{"formula": "Cu3SbS3 (I-43m, cubic)", "source": "lab-measured", "melting point [°C]": 550}
{"formula": "PuOF (tetragonal)", "source": "lab-measured", "melting point [°C]": 1635}